Laboratory data

composition	standard entropy (experimental) [J/(mol K)]
CsOH (α, 298 K)	98.7
CaSO4(H2O)0.5 (bassanite, 298 K)	130.5
MgO (298.15 K)	27.91
Li2CO3 (monoclinic, 298 K)	90.2
NbO2 (tetragonal, 298 K)	55
Eu2O3 (cubic, 298 K)	146.4
Zn2SiO4 (298 K)	131.4
Cd (hcp, 298 K)	51.5
BiK3 (298 K)	198
PtS2 (298 K)	74.68
AgCN (298 K)	107.19
Cr (from free-energy function at 298.15 K, 298.15 K)	23.8